Reported measurements

compound	thermal conductivity (experimental) [W/(cm K)]
Al (at least 99.9% pure, 6 K)	45.1
SiO2 (α-quartz, along c, 400 K)	0.076
AlAs (cubic, 300 K)	0.91
CrSi (polycrystal, 1273 K)	0.184
La2Be2O5 (C2/c, monoclinic)	0.047
BeO (ceramic, 98% BeO)	2.5
U (373 K)	0.25
C (Fd-3m, diamond, 473 K)	11
Sb (trigonal, 300 K)	0.244
Al6Si2O13 (polycrystal, mullite, electrocast, aligned needles, along c, 392.2 K)	0.0372
C (Fd-3m, diamond, type IIb, 70 K)	69.1
In (tetragonal, 300 K)	0.82